In (fit to specific heat at temperatures near the Debye temperature, calorimetric) by measurement -> Debye temperature 110 K
NbB2 (low temperature, acoustic modes only convention, calorimetric) by measurement -> Debye temperature 606 K